Measured properties

Al2Al2.33(Si3AlO10)(OH)8 (donbassite, Ia polytype) was studied experimentally, and its monoclinic angle β equals 93.83 °.
Cd3Pb2(SeO3)4I2(H2O) (monoclinic) was studied experimentally, and its monoclinic angle β equals 119.24 °.
As measured, K(H3O)(UO2)(SiO4) (boltwoodite, twinned crystal) is found to have a monoclinic angle β of 105.75 °.
As measured, Cs4Ge2S8 (monoclinic) is found to have a monoclinic angle β of 122.43 °.